Measured properties

composition & method & superconducting temperature [K] \\
\hline
Tl2Ba2Ca2Cu3O10 & experiment & 122 \\
Nb0.37Ta0.63 & experiment & 5.31 \\
Sn0.97Te (approximate value) & experiment & 0.2 \\
Bi2Sr2CaCu2O8 (oxygen content 8+delta) & experiment & 90 \\
Tl2Ba2CaCu2O8 & experiment & 99.3 \\
AgSnSe2 (Fm-3m, NaCl type) & experiment & 4.6 \\
Re0.52W0.48 (P42/mnm, sigma) & experiment & 4.43 \\
Pa (very-high-purity, Van Arkel) & experiment & 0.42 \\
GdBaSrCu3O7 (approximate maximum value) & experiment & 86 \\
YBa2Cu3O7 (film, approximate, c-axis oriented film, oxygen slightly deficient (7-delta)) & experiment & 90 \\
Y0.18La0.24Nd0.14Sm0.14Eu0.15Gd0.15Ba2Cu3O7 (Pmmm, layered Pmmm, oxygen content 7-d) & experiment & 93 \\
YBa2Cu2.85Fe0.15O7 (onset; nominal O7) & experiment & 50 \\
Ir1.15Nb0.85 (oP12 (IrTa)) & experiment & 4.6 \\
Hg5Tl7 & experiment & 3.8 \\
V3Si (highest reported) & experiment & 16.9 \\
ErRh4B4 (tetragonal, zero field, reentrant, normal again below 0.9 K) & experiment & 8.7 \\
TlSr2Ca0.4Y0.6Cu2O7 (Tl1212, maximum of Y series) & experiment & 80 \\
Pb3Na (cubic, has a homogeneity range) & experiment & 5.62 \\
NbN (film, on Al2O3 substrate) & experiment & 15.2 \\
HgBa2CuO4 (oxygen-excess, HgBa2CuO4+delta) & experiment & 94 \\
NbNi2Sn (Fm-3m, Heusler) & experiment & 3.4 \\
CaAlSi (Fd-3m, C15 Laves, high-pressure synthesised phase) & experiment & 2.6 \\
B2LuRu (B2LuRu type) & experiment & 9.86 \\
B5Mo1.69Zr0.31 (P6/mmm, C32) & experiment & 11.2 \\